Measured properties

[experimental] Al (atomisation enthalpy): cohesive energy = 326.4 kJ/mol
[experimental] Ca (enthalpy of atomization at 25 °C, 298 K): cohesive energy = 178 kJ/mol
[experimental] Y (P63/mmc, hcp, sublimation enthalpy at 298 K, 298 K): cohesive energy = 421.3 kJ/mol
[experimental] Fe (enthalpy of atomisation at 298 K, not 0 K, 298 K): cohesive energy = 415.5 kJ/mol
[experimental] Tl (enthalpy of atomisation at 298 K, not 0 K, 298 K): cohesive energy = 182.21 kJ/mol
[experimental] Mg (sublimation enthalpy to monatomic gas at 298 K, 298 K): cohesive energy = 147.1 kJ/mol
[experimental] Ge (atomisation enthalpy): cohesive energy = 377 kJ/mol
[experimental] B (sublimation enthalpy at 298 K, 298 K): cohesive energy = 565 kJ/mol
[experimental] Zn (enthalpy of atomization at 25 °C, 298 K): cohesive energy = 130 kJ/mol
[experimental] Re (atomisation enthalpy at 298 K, 298 K): cohesive energy = 769.9 kJ/mol
[experimental] Zr (heat of atomization at 298 K, 298 K): cohesive energy = 611 kJ/mol
[experimental] Au (sublimation enthalpy to monatomic gas at 298 K, 298 K): cohesive energy = 366.1 kJ/mol
[experimental] Rb (standard enthalpy of atomisation): cohesive energy = 81 kJ/mol
[experimental] Hg2Cl2 (298 K): cohesive energy = 631.21 kJ/mol
[experimental] Er (enthalpy of atomisation at 298 K, 298 K): cohesive energy = 317.1 kJ/mol
[experimental] Ru (hcp, atomization enthalpy at 298.15 K, not 0 K, 298.15 K): cohesive energy = 640 kJ/mol
[experimental] Te (atomization enthalpy at 298 K, 298 K): cohesive energy = 197 kJ/mol
[experimental] Si (atomization enthalpy at 298 K, not 0 K, 298 K): cohesive energy = 450 kJ/mol
[experimental] Cs (atomisation enthalpy at 298 K, 298 K): cohesive energy = 78.2 kJ/mol
[experimental] TiO2 (enthalpy at 298 K, per formula unit, 298.15 K): cohesive energy = 1913 kJ/mol
[experimental] Ne (fcc, latent heat of sublimation, 0 K): cohesive energy = 1.88 kJ/mol
[experimental] Al (standard atomisation enthalpy at 298 K, 298.15 K): cohesive energy = 313.8 kJ/mol
[experimental] Fe (sublimation enthalpy at 298 K, 298 K): cohesive energy = 398.6 kJ/mol
[experimental] Po (cubic): cohesive energy = 144.44 kJ/mol